Pt2Y
Forbidden gap: 0 eV

PuPt2
Forbidden gap: 0 eV